Laboratory data

- ErCl3(H2O)6: density (measured) 2.61 g/cm³
- SeS (273 K): density (measured) 3.06 g/cm³
- ZrC0.897 (ceramic, theoretical density, fully dense): density (measured) 6.52 g/cm³
- HgIn2Te4 (I-4, defect chalcopyrite, structure assignment uncertain): density (measured) 6.3 g/cm³
- CsH2PO4 (298 K): density (measured) 3.304 g/cm³
- NaAl(SO4)2(H2O)6 (P21/c, tamarugite, calculated from unit cell): density (measured) 2.066 g/cm³
- Pb7Sb8S19 (heteromorphite, monoclinic): density (measured) 5.73 g/cm³
- AgI (miersite): density (measured) 5.688 g/cm³
- C (diamond, average of 35 gem-quality stones): density (measured) 3.515 g/cm³
- Ca3Al2O6 (cubic, theoretical density): density (measured) 3 g/cm³
- Al6C3N2: density (measured) 3.04 g/cm³
- Ca3AlSb3 (theoretical density from unit cell): density (measured) 4.14 g/cm³
- AlPO4(H2O)2 (variscite): density (measured) 2.6 g/cm³
- Mn2F5 (powder, X-ray density from the cell): density (measured) 3.93 g/cm³
- Na2Mg3Fe2Si8O22(OH)2 (Mg-riebeckite, monoclinic, 298 K): density (measured) 3.075 g/cm³
- Lu2SiO5 (doped with 0.2% Ce): density (measured) 7.4 g/cm³